{"formula": "Tb0.2Y0.8Ni2B2C (along c)", "source": "measured", "Curie-Weiss temperature [K]": -55}
{"formula": "MnSO4(H2O)4", "source": "measured", "Curie-Weiss temperature [K]": -0}